Values from experiment

Q: What core-level binding energy has been measured for Al2O3 (α, 2p, for Al)?
A: 73.9 eV.

Q: What core-level binding energy has been measured for SbSI ((110) face, 3d3/2, C 1s at 284.5 eV, for I, 293 K)?
A: 629.2 eV.

Q: What core-level binding energy has been measured for TiO2 (Ti 2p3/2, for Ti)?
A: 458.5 eV.

Task: give the experimental result for Y2(SO4)3 (3d5/2, for Y).
Answer: core-level binding energy 160.3 eV

Q: What core-level binding energy has been measured for SrO (Sr 4p, for Sr)?
A: 21.8 eV.

Task: give the experimental result for Ag2O (Ag 3d5/2, for Ag).
Answer: core-level binding energy 367.8 eV

Q: What core-level binding energy has been measured for Cu3Au (4d3/2, for Au)?
A: 352.8 eV.

Task: give the experimental result for Nd (5p1/2, for Nd).
Answer: core-level binding energy 21.1 eV

Task: give the experimental result for Se (Se 3d (3/2, 5/2 unresolved), for Se).
Answer: core-level binding energy 54.8 eV

Q: What core-level binding energy has been measured for Fe2O3 (2p, for Fe)?
A: 710.9 eV.

Q: What core-level binding energy has been measured for Fe2O3 (haematite, O 1s, oxide component, proline adsorbed on surface, for O)?
A: 529.5 eV.

Task: give the experimental result for Re (4f5/2, for Re).
Answer: core-level binding energy 43 eV

Q: What core-level binding energy has been measured for CdO (3d5/2, C 1s set at 284.9 eV, for Cd)?
A: 404.2 eV.

Q: What core-level binding energy has been measured for SiO2 (Si 2p3/2, oxide formed on Pd/SiC annealed in air at 600 C, for Si)?
A: 103.6 eV.

Task: give the experimental result for Fe (2p1/2, for Fe).
Answer: core-level binding energy 719.95 eV

Q: What core-level binding energy has been measured for Tl2Ba2Ca2Cu3O10 (3d5/2, for Ba)?
A: 779.4 eV.

Q: What core-level binding energy has been measured for NiO (2p3/2, for Ni)?
A: 854.1 eV.

Task: give the experimental result for Cs (3p1/2, for Cs).
Answer: core-level binding energy 1071 eV

Task: give the experimental result for Sn (3d5/2, metallic Sn, for Sn).
Answer: core-level binding energy 485 eV

Q: What core-level binding energy has been measured for LaF3 (3d5/2 main line, relative to vacuum, for La)?
A: 847 eV.

Q: What core-level binding energy has been measured for Cu2S (2p3/2, for Cu)?
A: 932.5 eV.

Task: give the experimental result for In0.44Sn0.03O0.53 (film, O 1s, shoulder component from O bound to Sn, sputter-cleaned, for O).
Answer: core-level binding energy 531 eV

Task: give the experimental result for In2O3 (film, In 3d5/2, Cr-doped film, for In).
Answer: core-level binding energy 444 eV

Q: What core-level binding energy has been measured for CsPbBr3 (film, 3d3/2, for Br)?
A: 69.3 eV.